Measured properties

compound, source, quadrupole splitting [mm/s]
"Nd13.5Fe44.5B42 (for Fe, 4.2 K)", experimental, 0.54
Zn0.5Cu0.5Fe2O4 (for Fe), experimental, 0.79
SnSe (for Sn), experimental, 0.6
"BaFe12O19 (ceramic, M-type hexaferrite, 2b site, for Fe)", experimental, 2.31